When InP (zincblende, 300 K) is measured, the elastic constant C44 is 45.6 GPa.

When Ni (fcc) is measured, the elastic constant C44 is 118 GPa.

When KCl (300 K) is measured, the elastic constant C44 is 6.35 GPa.

When LiF (4 K) is measured, the elastic constant C44 is 64.71 GPa.

When Al (isothermal, 293 K) is measured, the elastic constant C44 is 28.44 GPa.

Researchers measured C (diamond, 298 K) and found that its elastic constant C44 is 575.8 GPa.

When SrO (cubic, 300 K) is measured, the elastic constant C44 is 59 GPa.

When Ar (solid, 80 K) is measured, the elastic constant C44 is 0.98 GPa.

When Ca5(PO4)3F (fluorapatite, natural Durango crystal, adiabatic, 298 K) is measured, the elastic constant C44 is 42.51 GPa.

When GaSb (300 K) is measured, the elastic constant C44 is 43.22 GPa.

Researchers measured Al2O3 (sapphire, 293 K) and found that its elastic constant C44 is 146 GPa.

Researchers measured V (300 K) and found that its elastic constant C44 is 43.2 GPa.

Researchers measured ZnS (cubic, 298 K) and found that its elastic constant C44 is 41 GPa.

When NH4H2PO4 (273 K) is measured, the elastic constant C44 is 8.8 GPa.

When Cd (hcp, lowest temperature with data) is measured, the elastic constant C44 is 24.2 GPa.

Researchers measured Cu0.9547Zn0.0453 and found that its elastic constant C44 is 74.2 GPa.